NaCl(H2O)2 (P21/c, hydrohalite) | lab-measured | density 1.63 g/cm³
NaBF4 (Cmcm, ferruccite, from unit cell) | lab-measured | density 2.507 g/cm³
Na3SbS4(H2O)9 (cubic) | lab-measured | density 1.839 g/cm³
Ga2O3 (β, X-ray density) | lab-measured | density 5.88 g/cm³
Sr2(BN2)F (orthorhombic, X-ray density) | lab-measured | density 3.933 g/cm³
Dy2(SO4)3(H2O)8 | lab-measured | density 3.12 g/cm³
Se (amorphous, approximate value) | lab-measured | density 4.29 g/cm³
InSb | lab-measured | density 5.8 g/cm³
CaCu(AsO4)(OH) (staszicite) | lab-measured | density 4.227 g/cm³
CdHg(SCN)4 (calculated from X-ray cell) | lab-measured | density 3.25 g/cm³
ZnS (F-43m, zinc blende, average for mineral) | lab-measured | density 4.1 g/cm³
ZnO (P63mc, film, wurtzite, as-deposited by thermal ALD) | lab-measured | density 5.6 g/cm³
Pt (polycrystal, 99.999% pure wire) | lab-measured | density 21.45 g/cm³
Cr2GaC (P63/mmc, theoretical density from lattice parameters) | lab-measured | density 6.81 g/cm³
Gd2(SeO4)3(H2O)10 (orthorhombic) | lab-measured | density 3.048 g/cm³
K2Ag2SnSe4 (monoclinic, from X-ray cell) | lab-measured | density 4.845 g/cm³
AlN (pore-free) | lab-measured | density 3.25 g/cm³
Mg2SiO4 (Pnma, olivine, bulk density of crystal, 298 K) | lab-measured | density 3.222 g/cm³
Ag2O (293 to 298 K) | lab-measured | density 7.1 g/cm³
CaGa2As2 (trigonal, calculated from X-ray cell, 200 K) | lab-measured | density 4.793 g/cm³
Ni (initial density of shock-wave samples) | lab-measured | density 8.87 g/cm³
TiP2O7 (cubic) | lab-measured | density 3.106 g/cm³
SiC (β) | lab-measured | density 3.22 g/cm³
NH4Cl (Pm-3m, sal ammoniac) | lab-measured | density 1.527 g/cm³